{"formula": "Cu3YSe3 (trigonal, Cu2Gd2/3Se2 type)", "source": "measured", "density [g/cm³]": 6.14}
{"formula": "K3Co(CN)6 (monoclinic)", "source": "measured", "density [g/cm³]": 1.9}
{"formula": "BN (polycrystal, pyrolytic BN, zero porosity)", "source": "measured", "density [g/cm³]": 2.18}
{"formula": "SiO2 (Fd-3m, high cristobalite, 773 K)", "source": "measured", "density [g/cm³]": 2.2}
{"formula": "W (bcc, 293 K)", "source": "measured", "density [g/cm³]": 19.3}
{"formula": "Na0.81K0.19CN (orientationally disordered crystal)", "source": "measured", "density [g/cm³]": 1.64}
{"formula": "Mn3Al2Si3O12 (spessartine, X-ray density, synthetic end member)", "source": "measured", "density [g/cm³]": 4.197}
{"formula": "S8O", "source": "measured", "density [g/cm³]": 2.13}
{"formula": "Pb5Sb4S11 (boulangerite, typical value for natural mineral)", "source": "measured", "density [g/cm³]": 6}
{"formula": "InCl3 (C2/m, monoclinic)", "source": "measured", "density [g/cm³]": 3.45}
{"formula": "Mg2CdCl6(H2O)12 (P31c)", "source": "measured", "density [g/cm³]": 1.967}
{"formula": "SmF3 (hexagonal LaF3 type, X-ray density)", "source": "measured", "density [g/cm³]": 6.925}
{"formula": "Na0.90Fe0.90Ti1.10O4 (Pnma, X-ray density)", "source": "measured", "density [g/cm³]": 3.995}
{"formula": "Na0.935Ca0.045K0.02Al1.045Si2.955O8 (albite, natural)", "source": "measured", "density [g/cm³]": 2.619}
{"formula": "Tl2Cr2O7 (P-1)", "source": "measured", "density [g/cm³]": 5.5}
{"formula": "ZrOS", "source": "measured", "density [g/cm³]": 4.87}
{"formula": "HfC (cubic)", "source": "measured", "density [g/cm³]": 12.7}
{"formula": "MgV3O8 (orthorhombic, calculated from unit cell)", "source": "measured", "density [g/cm³]": 3.42}
{"formula": "I2 (specific gravity relative to water)", "source": "measured", "density [g/cm³]": 4.93}
{"formula": "SrBPO5 (trigonal)", "source": "measured", "density [g/cm³]": 3.699}
{"formula": "AgGaSe2", "source": "measured", "density [g/cm³]": 5.71}
{"formula": "Ca5H2(Si3O9)2(H2O)2 (riversideite)", "source": "measured", "density [g/cm³]": 2.64}
{"formula": "Ca(UO2)2(PO4)2(H2O)2 (Pmmm, meta-autunite (8 A hydrate), orthorhombic, calculated from X-ray cell)", "source": "measured", "density [g/cm³]": 3.55}
{"formula": "TiS3 (powder, monoclinic)", "source": "measured", "density [g/cm³]": 3.21}